Reported measurements

compound, source, heat capacity [J/(mol K)]
"Ag (mean over range, 273 to 373 K)", experimental, 25.3
H2O (ice), experimental, 37.83
Se (293 K), experimental, 26.8
"TcF6 (cubic, 298 K)", experimental, 157.84
U (298 K), experimental, 27.49
CuO, experimental, 42.4
"Al2SiO5 (P-1, kyanite, 298 K)", experimental, 121.71
Cu, experimental, 23.9
"Ca2Mg5Si8O22(OH)2 (tremolite, 295.48 K)", experimental, 653.5
"Al2O3 (polycrystal, 300 K)", experimental, 78
Se, experimental, 25.34
W (293 K), experimental, 24.7